Measurements on Al2O3 (at 980 nm, sapphire) yield a refractive index of 1.752.
Measurements on Ca5(SiO4)2CO3 (P21/c, at 589 nm, spurrite, least principal value) yield a refractive index of 1.64.
Measurements on (N2H4)2H2GeF6 (at 589 nm, greatest principal value) yield a refractive index of 1.464.
By experiment, one obtains for CaTiO3 (at 589 nm, orthorhombic perovskite, single listed value) a refractive index of 2.38.